Values from experiment

Task: give the experimental result for COs2W3 (face-centred cubic (cF*)).
Answer: superconducting temperature 2.9 K

Task: give the experimental result for ScNi2B2C (I4/mmm, LuNi2B2C type).
Answer: superconducting temperature 15.5 K

Q: What superconducting temperature has been measured for Tl2Ba2CaCu2O8 (I4/mmm, Tl-2212, tetragonal I4/mmm)?
A: 110 K.

Task: give the experimental result for Ir3La (R-3m, Be3Nb type).
Answer: superconducting temperature 2.46 K